Experimental results

composition, source, bulk modulus [GPa]
"KI (Fm-3m, rocksalt, low-temperature limit)", experimental, 13
"Ta (from single-crystal elastic constants, 773 K)", experimental, 184
BAs (cubic), experimental, 142
"Ag (adiabatic, 572.5 K)", experimental, 97
"CdS (hexagonal, Reuss value from single-crystal elastic constants, 293 K)", experimental, 61
Cu, experimental, 137
"CsI (Pm-3m, CsCl type, adiabatic, from measured single-crystal constants, 300 K)", experimental, 12
Na, experimental, 6.4
"Mg2SiO4 (isothermal, isotropic average, 300 K)", experimental, 127
"RbCl (from single-crystal elastic constants, 181 K)", experimental, 17
Ta (298 K), experimental, 204
"KAlSi3O8 (orthoclase, literature value used as rock-model input)", experimental, 57